Experimental results

- GaSb (cubic, 300 K): linear thermal expansion coefficient (measured) 6.1 10⁻⁶/K
- Au (700 K): linear thermal expansion coefficient (measured) 15.9 10⁻⁶/K
- Be17Ta2 (provisional recommended values, ±10%, 293 K): linear thermal expansion coefficient (measured) 10.1 10⁻⁶/K
- Al2TiO5 (pseudobrookite, along a, 293 to 1273 K): linear thermal expansion coefficient (measured) 11.8 10⁻⁶/K